Values from experiment

GaAs ((100) face, n-type, CE surface, with Au, 300 K) by measurement -> Schottky barrier for electrons 0.81 eV
GaAs ((110) face, n-type, cleaved surface air-exposed before Ag deposition, after annealing at 405 C in N2, leaky diode, with Ag) by measurement -> Schottky barrier for electrons 0.79 eV
GaAs ((100) face, epitaxial Al on gallium-stabilized surface, ideality factor about 1.04, with Al) by measurement -> Schottky barrier for electrons 0.72 eV
ZnO (n-type; average where reported values spread, with Au, 300 K) by measurement -> Schottky barrier for electrons 0.65 eV
Al2O3 (film, higher-barrier interface of thin Al-Al2O3-Al sandwich, corrected for Schottky lowering, with Al) by measurement -> Schottky barrier for electrons 1.9 eV
Si ((100) face, n-type Si, polycrystalline silicide, with MoSi2) by measurement -> Schottky barrier for electrons 0.64 eV
GaAs (after furnace anneal, reacted interface, ideality factor 1.21, with TiSi1.4) by measurement -> Schottky barrier for electrons 0.82 eV
GaAs (film, 1e+16 carriers per cm³, MOCVD-grown GaAs, metal deposited in UHV, with Hf) by measurement -> Schottky barrier for electrons 0.81 eV
GaAs (approximate, unannealed contact, with Au) by measurement -> Schottky barrier for electrons 0.9 eV
GaAs (n-type, highest reported value, with Ni, 300 K) by measurement -> Schottky barrier for electrons 0.91 eV
AlAs (film, (100) face, n-type, MBE-grown, atomically clean surface, with Au, 300 K) by measurement -> Schottky barrier for electrons 0.77 eV
SiC (P63mc, (0001) face, 6H, n-type, Si-face, as-deposited contact, with Ag) by measurement -> Schottky barrier for electrons 0.92 eV
SiC (epitaxial graphene contact, hexagonal SiC, with C) by measurement -> Schottky barrier for electrons 0.36 eV
SiC (P63mc, 4H, n-type, unannealed contact, with Ti) by measurement -> Schottky barrier for electrons 0.78 eV
Si (n-type, low doping, with Pd2Si) by measurement -> Schottky barrier for electrons 0.75 eV
Ga2O3 (C2/m, film, β, mean barrier from Gaussian distribution of barrier heights, 300-375 K, transferred film on diamond, with Ni) by measurement -> Schottky barrier for electrons 1.4 eV